Table 1. Bandgap of some solids
Material	Eg (eV)
Cu₃AsS₄	1.24
Cu₃YSe₃	0.88